Researchers measured Fe2O3 (R-3c, powder, hematite, natural sample) and found that its unit cell is a = 5.039 Å. When NaAl(CO3)(OH)2 (dawsonite) is measured, the unit cell is b = 10.411 Å, c = 5.58 Å. Researchers measured Tb5Si2Ge2 (powder, monoclinic Gd5Si2Ge2 type, P112_1/a setting, unique axis c) and found that its unit cell is a = 7.526 Å, b = 14.681 Å, c = 7.714 Å. Researchers measured PtZr (Pm-3m) and found that its unit cell is a = 3.31 Å. When Mg0.9Mn0.1Fe2O4 (Fd-3m, ceramic, spinel, quenched from 1400 C) is measured, the unit cell is a = 8.406 Å. When Ta3N5 (orthorhombic) is measured, the unit cell is a = 3.893 Å, b = 10.264 Å, c = 10.264 Å. When PrNiGa3 (I4/mmm, BaAl4 type) is measured, the unit cell is a = 4.228 Å, c = 10.18 Å. When Pb2Cu(PO4)(CrO4)(OH) (vauquelinite, P21/n setting) is measured, the unit cell is a = 13.68 Å, b = 5.83 Å, c = 9.53 Å. Researchers measured InTaO4 and found that its unit cell is a = 5.151 Å, b = 5.77 Å, c = 4.821 Å. When Na0.33V2O5 (β) is measured, the unit cell is a = 10.04 Å, b = 3.61 Å, c = 15.34 Å. When HfO2 (monoclinic) is measured, the unit cell is a = 5.11 Å, b = 5.14 Å, c = 5.28 Å. When Lu2Fe17 (P63/mmc, Th2Ni17 type) is measured, the unit cell is a = 8.401 Å, c = 8.272 Å.